Experimental results

In the laboratory, Ti (at zero pressure after pressure cycling to about 25 kbar) shows a superconducting temperature of 0.32 K.
In the laboratory, Tl2Ba2Ca0.9Y0.1Cu1.92Co0.08O8 (ceramic, Tl-2212, nominal cations) shows a superconducting temperature of 89 K.